formula, source, formation enthalpy [kJ/mol]
Cr(OH)3 (298 K), measured, -1064
FeBr2(NH3)2 (298 K), measured, -508.4
"Fe2O3 (α, 298 K)", measured, -824.2
"LaCu5 (P6/mmm, CaCu5 type, 298 K)", measured, -75.7
"CaMg(CO3)2 (R-3, dolomite, 298 K)", measured, -2328
ZrO2 (298 K), measured, -1094
"ScO(OH) (orthorhombic, 298 K)", measured, -1093.3
ZnSe (298 K), measured, -163
"MgS (Fm-3m, rock salt)", measured, -346
"TaCl3 (cubic, 298 K)", measured, -552.3
KIO3 (298 K), measured, -510.03
"Th7Rh3 (hexagonal, 298 K)", measured, -757.3